Values from experiment

CoFe2O4 (0 K) by measurement -> saturation moment per atom 0.529 μB